Experimental results

Measurements on Ag (298 K) yield a standard entropy of 42.67 J/(mol K).
By experiment, one obtains for TiO2 (P42/mnm, rutile, 298 K) a standard entropy of 50.3 J/(mol K).
By experiment, one obtains for Ag2Se (298 K) a standard entropy of 150.71 J/(mol K).
Measurements on Ba(ClO4)2 (hexagonal) yield a standard entropy of 255 J/(mol K).
Measurements on Bi4Ta2O11 (298.15 K) yield a standard entropy of 449.6 J/(mol K).
Measurements on MgO (at constant pressure, 300 K, 300 K) yield a standard entropy of 27.18 J/(mol K).
Measurements on TbCl3(H2O)6 (298 K) yield a standard entropy of 403 J/(mol K).
Measurements on SrCl2 (cubic, 298 K) yield a standard entropy of 114.8 J/(mol K).